Experimental results

Nd3S4 (300 K) | experimental | thermal conductivity 2.26 W/(m K)
Sc2O3 (Ia-3, cubic) | experimental | thermal conductivity 18 W/(m K)
Cu0.1TiS2 (polycrystal, lattice part, in-plane direction of sintered sample, in the basal plane, 800 K) | experimental | thermal conductivity 0.77 W/(m K)
Er (P63/mmc, hcp, 298 K) | experimental | thermal conductivity 14.5 W/(m K)